Values from experiment

- Hf0.60Zr0.25Ti0.15NiSn0.975Sb0.025 (F-43m, half-Heusler, 298 K): thermal conductivity (measured) 6.4 W/(m K)